Reported measurements

## ZnTe (zincblende)
Measured results
electronic permittivity: 7.3

## NaCl (Fm-3m, NaCl structure, 290 K)
Measured results
electronic permittivity: 2.33

## CdO
Measured results
electronic permittivity: 5.9

## ZnSe (F-43m, zincblende, 300 K)
Measured results
electronic permittivity: 6.2

## Al2O3 (α, in the basal plane)
Measured results
electronic permittivity: 3.1

## SrF2 (Fm-3m, fluorite)
Measured results
electronic permittivity: 2.08

## PbS (Fm-3m, NaCl type)
Measured results
electronic permittivity: 18.5

## Y3Fe5O12 (Ia-3d, garnet)
Measured results
electronic permittivity: 4.84

## ZnSe
Measured results
electronic permittivity: 5.7

## BeO (P63mc, wurtzite)
Measured results
electronic permittivity: 2.95

## GaP
Measured results
electronic permittivity: 9.075

## CaSO4 (polycrystal, anhydrite, optical frequencies)
Measured results
electronic permittivity: 2.5

## Yb2O3 (film, optical region, evaporated thin film)
Measured results
electronic permittivity: 3.62

## AgInTe2 (along perpendicular to [111], 300 K)
Measured results
electronic permittivity: 6.48

## SnO2 (P42/mnm, rutile, in the basal plane)
Measured results
electronic permittivity: 3.785

## LiNbO3 (in the basal plane, 300 K)
Measured results
electronic permittivity: 5

## GaAs (semi-insulating, average of two reflectance measurements, 298 K)
Measured results
electronic permittivity: 11

## ZnTe (ZnS structure)
Measured results
electronic permittivity: 7.28

## GaTe
Measured results
electronic permittivity: 6.2

## RbF (Fm-3m, NaCl type)
Measured results
electronic permittivity: 1.96

## SrTiO3
Measured results
electronic permittivity: 5.2

## KAlSi2O6 (leucite, above 10^12 Hz)
Measured results
electronic permittivity: 2.27

## Si (square of refractive index)
Measured results
electronic permittivity: 11.7

## ZnO
Measured results
electronic permittivity: 3.76

## RbI (Fm-3m, rocksalt, long-wavelength electronic)
Measured results
electronic permittivity: 2.59

## TlCl (square of refractive index)
Measured results
electronic permittivity: 5.1

## SiO2 (square of refractive index)
Measured results
electronic permittivity: 2.3

## AlAs (300 K)
Measured results
electronic permittivity: 8.16

## GaN (P63mc, film, wurtzite, isotropic average of parallel and perpendicular to c, 300 K)
Measured results
electronic permittivity: 5.17

## CdS (F-43m, zincblende)
Measured results
electronic permittivity: 5.27

## MoO3 (average over directions, 300 K)
Measured results
electronic permittivity: 5

## CsCl
Measured results
electronic permittivity: 2.6